Si3N4 (ceramic, 298 K) by measurement -> heat capacity 98 J/(mol K)
CuS (298 K) by measurement -> heat capacity 49.72 J/(mol K)
SrTiO3 by measurement -> heat capacity 98.5 J/(mol K)
Bi (mean 0-100 C, 273 to 373 K) by measurement -> heat capacity 27.2 J/(mol K)
As (mean over 0 to 100 C, 273 to 373 K) by measurement -> heat capacity 25.5 J/(mol K)
Mg (mean over range, 291 to 372 K) by measurement -> heat capacity 25.02 J/(mol K)
Al2O3 (ceramic, 293 K) by measurement -> heat capacity 85 J/(mol K)
Na2CO3 (298 K) by measurement -> heat capacity 110.5 J/(mol K)
CaSi (Cmcm, orthorhombic, 298.15 K) by measurement -> heat capacity 46.42 J/(mol K)
CdS (300 K) by measurement -> heat capacity 47.6 J/(mol K)
Fe2O3 (hematite, 298 K) by measurement -> heat capacity 104 J/(mol K)
Ni by measurement -> heat capacity 28 J/(mol K)
Mn2O3 (298.15 K) by measurement -> heat capacity 98.74 J/(mol K)
CaTiO3 (α, 298 K) by measurement -> heat capacity 97.65 J/(mol K)
KBr (298.15 K) by measurement -> heat capacity 52.31 J/(mol K)
VC0.8 (298 K) by measurement -> heat capacity 29.96 J/(mol K)
SiO2 (amorphous) by measurement -> heat capacity 50.4 J/(mol K)
CsBr (298 K) by measurement -> heat capacity 52.9 J/(mol K)
Cr (bcc, 298 K) by measurement -> heat capacity 23.3 J/(mol K)
H2O (ice, 273 K) by measurement -> heat capacity 37.2 J/(mol K)
K (mean over 0-100 C, 273 to 373 K) by measurement -> heat capacity 28.9 J/(mol K)
FeS (troilite, 298 K) by measurement -> heat capacity 50.54 J/(mol K)
NbC0.75 (Fm-3m, B1, disordered carbon vacancies, 300 K) by measurement -> heat capacity 32.15 J/(mol K)
Ge (Fd-3m, diamond, 293 K) by measurement -> heat capacity 22.18 J/(mol K)